Experimental results

NiFe2O4 (298 K) was studied experimentally, and its static permittivity equals 8.9.
C (Fd-3m, diamond, at 400 MHz (75 cm wavelength)) was studied experimentally, and its static permittivity equals 5.5.
As measured, Nd2O3 (film, single-crystal thin film) is found to have a static permittivity of 14.
As measured, CsI (at 1.6 kHz, 298 K) is found to have a static permittivity of 6.31.
PbSO4 was studied experimentally, and its static permittivity equals 14.
As measured, KSr2Nb5O15 (approximate, along a, 298 K) is found to have a static permittivity of 1200.
As measured, Nb2O5 (film, reactively sputtered, at 1 kHz, 298 K) is found to have a static permittivity of 39.
As measured, Ca0.85Nd0.1TiO3 (ceramic, at microwave (GHz) frequency) is found to have a static permittivity of 141.
As measured, ZnS (eps11, clamped, at 10 kHz, 298 K) is found to have a static permittivity of 8.32.
As measured, CaMg(CO3)2 (dolomite, at 75 cm wavelength (400 MHz), along c) is found to have a static permittivity of 6.8.
As measured, Ba2NaNb5O15 (orthorhombic, at 1.6 kHz, Y axis, along b, 298 K) is found to have a static permittivity of 228.
As measured, SrLa4Ti4O15 (P-3m1, ceramic, at 6.87 GHz, 98.9% dense) is found to have a static permittivity of 43.7.
As measured, SbSI (small alternating voltage, along b, 298 K) is found to have a static permittivity of 25.
NaI (298 K) was studied experimentally, and its static permittivity equals 7.28.
SmTiNbO6 (ceramic, at 4.89 GHz) was studied experimentally, and its static permittivity equals 45.
SiC (P63mc, 4H, at 100 kHz-1 MHz, in the basal plane, 298 K) was studied experimentally, and its static permittivity equals 9.76.